Measured properties

- SrB2Si2O8 (constant term of fit to thermal expansion data, at T = 0 of unstated scale): unit cell (measured) a = 8.158 Å, b = 7.923 Å, c = 8.918 Å